Task: give the experimental result for Ba0.9Ca0.1MnO3 (powder, 2H hexagonal perovskite, Mn 2p3/2, surface Mn(III) component; minor secondary phases present, for Mn).
Answer: core-level binding energy 641.3 eV

Q: What core-level binding energy has been measured for Cd (4d3/2, for Cd)?
A: 11.5 eV.

Q: What core-level binding energy has been measured for Rh (Rh 3d5/2, C 1s reference 285.0 eV, for Rh)?
A: 307.1 eV.

Q: What core-level binding energy has been measured for CsPbBr3 (Pnma, orthorhombic perovskite, 3d5/2, for Cs)?
A: 723.6 eV.

Task: give the experimental result for ErSb (Fm-3m, NaCl type, 4f, 3M10 final state, vs Fermi level, for Er).
Answer: core-level binding energy 10.2 eV

Q: What core-level binding energy has been measured for U (5d5/2, relative to Fermi level, for U)?
A: 96 eV.

Q: What core-level binding energy has been measured for Eu (5p1/2, for Eu)?
A: 22 eV.

Q: What core-level binding energy has been measured for LaH1.98 (5p3/2, for La)?
A: 17.6 eV.

Q: What core-level binding energy has been measured for Tl (5d5/2, for Tl)?
A: 13 eV.

Task: give the experimental result for Fe2O3 (2p, for Fe).
Answer: core-level binding energy 711 eV

Task: give the experimental result for Sb (3p3/2, for Sb).
Answer: core-level binding energy 766 eV

Task: give the experimental result for Ru (4p1/2, for Ru).
Answer: core-level binding energy 46.3 eV

Task: give the experimental result for MoO3 (film, orthorhombic, Mo 3d5/2, C 1s at 284.95 eV, unetched surface, for Mo).
Answer: core-level binding energy 232.8 eV

Q: What core-level binding energy has been measured for K2HAsO4 (3p, charging-corrected, relative to vacuum, for K)?
A: 21.8 eV.

Task: give the experimental result for CdF2 (4d, relative to vacuum, charging corrected, for Cd).
Answer: core-level binding energy 17.4 eV

Task: give the experimental result for In2Se3 (3d5/2, for Se).
Answer: core-level binding energy 54.6 eV